{"formula": "Si3N4 (ceramic, sintered, density 3.1 g/cm3, 1260 K)", "source": "experimental", "Young's modulus [GPa]": 300}
{"formula": "Cu (soft copper wire)", "source": "experimental", "Young's modulus [GPa]": 117.68}
{"formula": "In (body-centred tetragonal, 293 K)", "source": "experimental", "Young's modulus [GPa]": 10.6}
{"formula": "SiC (average value, 298 K)", "source": "experimental", "Young's modulus [GPa]": 414}